Laboratory data

By experiment, one obtains for HfB2 (P6/mmm, C32, B-rich) a unit cell of a = 3.142 Å, c = 3.475 Å.